Laboratory data

- Cu (373 K): thermal conductivity (lab-measured) 381 W/(m K)
- AgCl (273 K): thermal conductivity (lab-measured) 1.3 W/(m K)
- Al2O3 (ceramic, density 3.5 g/cm3, not fully dense, 373 K): thermal conductivity (lab-measured) 17 W/(m K)
- Al2O3 (polycrystal, 373 K): thermal conductivity (lab-measured) 31.22 W/(m K)
- C (Fd-3m, diamond, natural diamond, 573 K): thermal conductivity (lab-measured) 1000 W/(m K)
- Al2O3 (sapphire, 373 K): thermal conductivity (lab-measured) 30.1 W/(m K)
- SiO2 (quartz, along c, 298 K): thermal conductivity (lab-measured) 13 W/(m K)
- CaF2 (Fm-3m, fluorite, 311 K): thermal conductivity (lab-measured) 8.4 W/(m K)
- Zn (473 K): thermal conductivity (lab-measured) 105.6 W/(m K)
- La (hexagonal): thermal conductivity (lab-measured) 13.8 W/(m K)
- K (bcc): thermal conductivity (lab-measured) 96.2 W/(m K)
- Mg (150 K): thermal conductivity (lab-measured) 161 W/(m K)